CdGa2Se4 is a semiconductor with a bandgap of around 2.43 eV.

GaPt has a bandgap of 0 eV. It is a metal.